Experimental results

According to lab measurements, BaCr2O4 (orthorhombic) has a density of 4.9 g/cm³.
According to lab measurements, CuErSe2 (P-3, trigonal) has a density of 7.1 g/cm³.
In the laboratory, AlB12 (β, 300 K) shows a density of 2.6 g/cm³.
In the laboratory, CdGeP2 (I-42d, chalcopyrite) shows a density of 4.5 g/cm³.
In the laboratory, La0.80Sr0.20FeO3 (powder, X-ray cell density) shows a density of 6.4 g/cm³.
According to lab measurements, TlHgAsS3 (P21/c, christite, synthetic) has a density of 6.2 g/cm³.
In the laboratory, SrSe shows a density of 4.5 g/cm³.
According to lab measurements, Na2Ca(SO4)2 (C2/c, glauberite, calculated from X-ray cell) has a density of 2.8 g/cm³.
In the laboratory, Y (hexagonal) shows a density of 4.5 g/cm³.
In the laboratory, SnTe shows a density of 6.5 g/cm³.
In the laboratory, Ba2NaNb5O15 (tungsten bronze, orthorhombic) shows a density of 5.4 g/cm³.
In the laboratory, Ta2C (hexagonal, theoretical (fully dense)) shows a density of 15 g/cm³.